Laboratory data

Task: give the experimental result for Fe3Ge (Pm-3m, cubic L1_2 (ε1), for Fe).
Answer: effective paramagnetic moment 3.6 μB

Task: give the experimental result for Ce3Bi4Pt3 (Curie-Weiss fit above about 100 K, for Ce).
Answer: effective paramagnetic moment 2.42 μB

Q: What effective paramagnetic moment has been measured for TbIr2Si2 (I, for Tb)?
A: 9.97 μB.

Q: What effective paramagnetic moment has been measured for CoSO4 (for Co)?
A: 5.09 μB.

Q: What effective paramagnetic moment has been measured for YbPt2Si2 (for Yb)?
A: 3.5 μB.

Task: give the experimental result for RbMnBr3 (P63/mmc, CsNiCl3 type, temperature-dependent moment, for Mn, 195 K).
Answer: effective paramagnetic moment 4.13 μB

Task: give the experimental result for K2RuCl6 (for Ru).
Answer: effective paramagnetic moment 3.07 μB

Q: What effective paramagnetic moment has been measured for EuB6 (for Eu)?
A: 7.9 μB.